Values from experiment

Experiment gives Fe (293 K) a resistivity of 9.9 μΩ cm.
Experiment gives Ni0.86Fe0.14 (film, approximate, varies with thickness and deposition, 293 K) a resistivity of 15 μΩ cm.
Experiments find that YB4 (along c, 293 K) has a resistivity of 31.3 μΩ cm.
Experiments find that Pt (1273 K) has a resistivity of 45 μΩ cm.
Experiments find that ZrC (approximate, 3073 K) has a resistivity of 235 μΩ cm.
Experiments find that Fe0.980Si0.020 has a resistivity of 25 μΩ cm.
Experiments find that Fe80P13C7 (amorphous) has a resistivity of 135 μΩ cm.
Experiment gives C (graphite, approximate, in the basal plane) a resistivity of 40 μΩ cm.